Measured properties

| composition | unit cell, lab-measured |
|---|---|
| NH4Sc(SO4)2 (P321, powder, trigonal, anhydrous alum type) | c = 8.273 Å |
| NpMn2 (polycrystal, Laves phase) | a = 7.23 Å |
| N2 (P63/mmc, hcp, 35 to 63 K) | a = 4.03 Å, c = 6.67 Å |
| TiO2 (P42/mnm, rutile) | a = 4.586 Å, c = 2.954 Å |
| Fe2Al9Si4O23(OH) (staurolite, 298 K) | a = 7.9 Å, b = 16.65 Å, c = 5.63 Å |
| TbB100 (cubic) | a = 23.457 Å |
| Cu4GeS4 (monoclinic) | a = 9.79 Å, b = 13.205 Å, c = 9.942 Å |
| CdTa2O6 (columbite) | a = 14.82 Å, b = 5.84 Å, c = 5.12 Å |
| Pr2LiGe6 (Pr2LiGe6 type) | a = 4.127 Å, b = 21.052 Å, c = 4.346 Å |
| La0.9Sr0.1Ga0.8Mg0.2O2.85 (R3c) | a = 5.574 Å, c = 13.619 Å |
| Na2HP3O9 (triclinic) | a = 7.788 Å, b = 7.809 Å, c = 7.129 Å |
| Pu2S3 (I-43d, D7_3) | a = 8.455 Å |
| Y5Si3 (P63/mcm, D8_8) | a = 8.4 Å, c = 6.3 Å |
| Li1.06Ni0.5Co0.2Mn0.3O2 (R-3m, powder, synthesised at 900 C) | a = 2.871 Å, c = 14.238 Å |
| K2MgF4 (I4/mmm, K2MgF4 type) | a = 3.955 Å |
| NaCa2.5Al6Si10O32(H2O)13 (I-4m2, powder, garronite) | a = 9.927 Å, c = 10.303 Å |
| SiC (F-43m, cubic, zincblende) | a = 4.358 Å |
| Ho2Cu2O5 (orthorhombic, P21nb setting) | a = 12.478 Å, b = 10.813 Å, c = 3.495 Å |
| WTe2 (orthorhombic, Pnmn setting, long axis a) | a = 14.028 Å, b = 3.495 Å, c = 6.27 Å |
| WO3 (monoclinic) | b = 7.538 Å |
| KCu4Se3 (P4/mmm) | a = 4.019 Å, c = 9.72 Å |
| Na6Ca2Al6Si6O24(CO3)2(H2O)2 (P63, cancrinite) | a = 12.75 Å, c = 5.15 Å |
| SiC (α, hexagonal) | a = 3.073 Å |
| Na3NbO4 (monoclinic) | a = 11.068 Å |